Values from experiment

- TiCl4 (monoclinic solid): unit cell (measured) a = 9.7 Å, b = 6.48 Å, c = 9.75 Å
- BaBr2 (PbCl2 type): unit cell (measured) a = 4.95 Å, b = 8.25 Å, c = 9.84 Å
- NiSi2 (Fm-3m, cubic): unit cell (measured) a = 5.42 Å
- CuBr (P63mc, wurtzite, 298 K): unit cell (measured) a = 4.06 Å, c = 6.66 Å
- ZrB (cubic): unit cell (measured) a = 4.66 Å
- Na0.9K0.1NbO3 (powder, Q, distorted perovskite): unit cell (measured) a = 7.88 Å, b = 7.79 Å, c = 7.86 Å
- Tl9BiTe6 (polycrystal): unit cell (measured) c = 13.06 Å
- MnB (B27): unit cell (measured) a = 4.15 Å, b = 5.56 Å, c = 2.98 Å